Experimental results

Q: What transverse speed of sound has been measured for Zn4Si2O7(OH)2(H2O) (hemimorphite, single observed shear mode, near a-c plane; along = direction cosines, along [-0.997,0.000,0.083], 298 K)?
A: 3312 m/s.

Q: What transverse speed of sound has been measured for Li (at 12 MHz)?
A: 2820 m/s.

Task: give the experimental result for Al.
Answer: transverse speed of sound 3164 m/s

Task: give the experimental result for Al2O3 (ceramic).
Answer: transverse speed of sound 6163 m/s

Task: give the experimental result for BaTiO3 (ceramic, poled ceramic, along poling axis, constant D (piezoelectrically stiffened), 298 K).
Answer: transverse speed of sound 3160 m/s

Q: What transverse speed of sound has been measured for LiNbO3 (R3c, polarised along Z, along X)?
A: 4801.2 m/s.

Q: What transverse speed of sound has been measured for Al (Fm-3m, fcc, 293 K)?
A: 3100 m/s.

Task: give the experimental result for Pd (polycrystal, 293 K).
Answer: transverse speed of sound 1932 m/s

Q: What transverse speed of sound has been measured for CsCuCl3 (P63/mmc, hexagonal perovskite, high-temperature phase, soft c44 mode, long-wavelength limit, just above Jahn-Teller transition, approximate, 434 K)?
A: 440 m/s.

Task: give the experimental result for SrHfO3 (ceramic, orthorhombic perovskite, 91% dense, 298 K).
Answer: transverse speed of sound 3531 m/s

Task: give the experimental result for CdS (hexagonal, point group 6mm, shear mode).
Answer: transverse speed of sound 1800 m/s

Task: give the experimental result for Zn4Si2O7(OH)2(H2O) (hemimorphite, single observed shear mode, near b-c plane; along = direction cosines, along [-0.003,-0.268,0.964], 298 K).
Answer: transverse speed of sound 2541 m/s

Task: give the experimental result for O2 (polycrystal, γ, 52 K).
Answer: transverse speed of sound 429 m/s

Q: What transverse speed of sound has been measured for NaCN (Fm-3m, cubic, NaCl type (NaCN I), along [100], 413 K)?
A: 920 m/s.

Q: What transverse speed of sound has been measured for URu2Si2 (tetragonal, polarised along b, along a)?
A: 3613 m/s.

Q: What transverse speed of sound has been measured for Ta4AlC3 (β)?
A: 3150 m/s.